| formula | Schottky barrier for electrons [eV], experimental |
|---|---|
| SiC (P63mc, film, 9.2e+18 carriers per cm³, 6H, n-type (N-doped), Si face, carriers = Nd-Na, with Au) | 1.1 |
| GaAs ((100) face, n-type, clean surface, with Ti) | 0.83 |
| Si (n-type, highest reported value, with RhSi) | 0.74 |
| GaAs (1e+16 carriers per cm³, as deposited, Au-capped LaB6 film, with LaB6) | 0.75 |